Reported measurements

When U3O7 (α, tetragonal, 298 K) is measured, the heat capacity is 51.09 cal/(mol K).
When Tb2(SO4)3(H2O)2 (298 K) is measured, the heat capacity is 75.6 cal/(mol K).
Researchers measured Mg7Si8O22(OH)2 (anthophyllite, 298 K) and found that its heat capacity is 150.33 cal/(mol K).
Researchers measured Yb (α (fcc), 298 K) and found that its heat capacity is 6.14 cal/(mol K).